[experimental] Cu12As4S13 (at 546 nm, tennantite): reflectance = 30 %
[experimental] Ag (at 589.3 nm, 293 K): reflectance = 96 %